Values from experiment

ZnO (donor, for H) by measurement -> defect level below the conduction band 44 meV
SiC (P63mc, 6H, donor, shallowest nitrogen level, for N) by measurement -> defect level below the conduction band 81 meV
Hg0.61Cd0.39Te (film, donor, As on cation site, inferred from bound-exciton peak, for As) by measurement -> defect level below the conduction band 8.5 meV
ZnSe (shallow donor, Zn site, 1s ground state, for Al) by measurement -> defect level below the conduction band 26.3 meV
Al0.6Ga0.4As (donor, lowest hydrogenic level (not DX), approximate, for Si) by measurement -> defect level below the conduction band 75 meV
Ge (donor, 1s(A1) ground state, for P) by measurement -> defect level below the conduction band 12.76 meV
ZnS (donor, for I) by measurement -> defect level below the conduction band 140 meV
Si (donor, neutral, ground state 1s(A1), for Sb, 10 K) by measurement -> defect level below the conduction band 42.77 meV
Si (donor, second S-related level (S'), thermal ionisation energy, for S) by measurement -> defect level below the conduction band 102 meV
CuInS2 (donor, for In on Cu antisite) by measurement -> defect level below the conduction band 145 meV
Si (double donor, 0/+, for thermal donor B) by measurement -> defect level below the conduction band 66.7 meV
CdTe (F-43m, zincblende, donor, Cd site, 1s ground state, for In) by measurement -> defect level below the conduction band 14 meV
Ga2O3 (β, donor, ionisation energy from fit to carrier density and mobility, approximate, for Si) by measurement -> defect level below the conduction band 30 meV
SnO2 (donor, activation energy, seen after H2 exposure, for H) by measurement -> defect level below the conduction band 50 meV
CdS (double donor, single ionisation (upper level), for Cd interstitial) by measurement -> defect level below the conduction band 50 meV
SiC (P63mc, 6H, donor, C site, cubic site, for N) by measurement -> defect level below the conduction band 142 meV